Values from experiment

[lab-measured] Mn2Cl(OH)3 (Pnma, kempite, orange filter, greatest principal value): refractive index = 1.698
[lab-measured] Ca2Al2.91Fe0.09Si3O12(OH) (at 589 nm, clinozoisite, middle principal value): refractive index = 1.7195